compound	formation enthalpy (experimental) [kcal/mol]
Cd(OH)2 (298 K)	-135
Sn (II)	-0.5
CuONC (cuprous fulminate, 298 K)	26
NaAl(SO4)2(H2O)12 (298 K)	-1430
NH4NO2 (solid, 298 K)	-62
Cu(N3)2 (azide, 298 K)	143
Mg3N2 (298 K)	-116
NaCl (298 K)	-98